composition, source, melting point [K]
BeO (beta), experimental, 2821.2
CeO2, experimental, 2870
"GeTe (Fm-3m, NaCl type)", experimental, 997
Mn2SiO4, experimental, 1620
Cd85.1Yb14.9 (icosahedral quasicrystal), experimental, 909
Au (fcc), experimental, 1337
"K (Im-3m, bcc)", experimental, 335
N2 (solid I), experimental, 63.14